Measurements on TmFe4B (P6/mmm, CeCo4B type, 298 K) yield a unit cell of c = 6.99 Å. By experiment, one obtains for MoMn4SiC (read from a graph) a unit cell of a = 10.2 Å, b = 8.3 Å, c = 7.7 Å. Measurements on Ca5(SiO4)2(SO4) (ternesite, setting with a < c < b) yield a unit cell of a = 6.86 Å, b = 15.39 Å, c = 10.18 Å. Measurements on (NH4)2Ti(S2O7)3 (P-3, 153 K) yield a unit cell of a = 9.87 Å, c = 11 Å.